Laboratory data

- MgFeTaO5 (pseudobrookite, Cmcm setting, along c, 293 to 793 K): linear thermal expansion coefficient (measured) 12 10⁻⁶/K
- Ta (373 K): linear thermal expansion coefficient (measured) 6.6 10⁻⁶/K